Laboratory data

## Mn2Sb (tetragonal, K1, 200 K)
Lab-measured results
magnetic anisotropy constant: -0.05 MJ/m³

## Co (uniaxial Ku1, 4.2 K)
Lab-measured results
magnetic anisotropy constant: 0.7 MJ/m³

## La2Fe14B (effective K1, 298 K)
Lab-measured results
magnetic anisotropy constant: 1.1 MJ/m³

## Co3Pt (hexagonal)
Lab-measured results
magnetic anisotropy constant: 2 MJ/m³

## Tb3Fe5O12 (298 K)
Lab-measured results
magnetic anisotropy constant: -0.001 MJ/m³

## NiFe2O4 (spinel, 298 K)
Lab-measured results
magnetic anisotropy constant: -0.007 MJ/m³

## Fe3O4 (magnetite, K1)
Lab-measured results
magnetic anisotropy constant: -0.013 MJ/m³

## CoFe2O4 (Fd-3m, spinel, 300 K)
Lab-measured results
magnetic anisotropy constant: 0.18 MJ/m³

## Ni0.8Fe2.2O4 (cubic ferrite, 77 K)
Lab-measured results
magnetic anisotropy constant: -0.0074 MJ/m³

## Ni (Fm-3m, fcc, K1, 298 K)
Lab-measured results
magnetic anisotropy constant: -0.00426 MJ/m³

## Eu1.0Tm2.0Fe5O12 (film, garnet, uniaxial anisotropy of bubble film)
Lab-measured results
magnetic anisotropy constant: 0.012 MJ/m³

## Fe1.71Co0.29P (hexagonal, metastable phase, Fe:Co 85:15 by weight, 77 K)
Lab-measured results
magnetic anisotropy constant: 0.71 MJ/m³

## Mn0.57Ni0.20Fe2.20O4 (90 K)
Lab-measured results
magnetic anisotropy constant: -0.0095 MJ/m³

## YCo5 (K1)
Lab-measured results
magnetic anisotropy constant: 5.5 MJ/m³

## Ni0.9592Cr0.0408 (K1, 77 K)
Lab-measured results
magnetic anisotropy constant: -0.0065 MJ/m³

## Li0.5Fe2.5O4 (spinel, disordered state, 77 K)
Lab-measured results
magnetic anisotropy constant: -0.016 MJ/m³